Laboratory data

| composition | volume thermal expansion coefficient [10⁻⁶/K], lab-measured |
|---|---|
| AlPO4 (C2221, powder, low-cristobalite) | 99.8 |
| Al2O3 (corundum, 300 K) | 16.2 |
| MgSiO3 (enstatite, 293 to 1073 K) | 24.1 |
| Al2SiO5 (sillimanite, 298 K) | 14.4 |
| Ne (film, solid, relative to volume at 0 K, mean of isotopic samples, 8 K) | 740 |
| Tm (P63/mmc, hcp, 297 K) | 39.8 |
| RbCl | 108 |
| Ca2MgSi2O7 (powder, akermanite, mean value) | 32.1 |
| Fe2O3 (R-3c, hematite, 1000 K) | 41.23 |
| (Mg0.8Fe0.2)2SiO4 (Fd-3m, spinel, in vacuum, from Grüneisen-theory fit to measured V/V0, 923 K) | 27.8 |
| Mg2Al4Si5O18 (cordierite (hexagonal), 298 to 873 K) | 2.6 |
| MgSiO3 (R-3, polycrystal, akimotoite (ilmenite type), zero-pressure value from thermal equation of state fit, combined with earlier zero-pressure expansion data) | 24.1 |
| Ca5(PO4)3F | 28.8 |
| Fe2SiO4 (olivine (fayalite), 673 K) | 30 |
| Al2SiO5 (Pnnm, powder, andalusite, constant up to 1000 C) | 25.5 |
| Pb5(PO4)3F (P21/c, β, monoclinic apatite, 1123 to 1173 K) | 165 |
| Pt (293 K) | 26.7 |
| Ga (solid at the melting point) | 54 |
| MgO (Fm-3m, periclase, mean, relative to volume at 298 K, linear fit, 296 to 1315 K) | 37.4 |
| Au (298 K) | 41.7 |
| Mg3Al2(SiO4)3 (garnet (pyrope), 1073 K) | 30 |
| Fe (173 K) | 30 |
| In (298 K) | 99 |
| K | 252 |
| KH2AsO4 (KDP type, mean over the temperature range investigated) | 99.8 |
| Cd | 93 |
| Fe | 33 |
| H2O (P63/mmc, ice Ih, 213.15 K) | 122 |
| ZnF2 (P42/mnm, rutile, 298 K) | 31 |
| InP | 13.5 |
| Pb0.97Cd0.03TiO3 (cubic, average bulk (volume) coefficient, 773 to 973 K) | 38.3 |
| Ag (273 to 997 K) | 66.3 |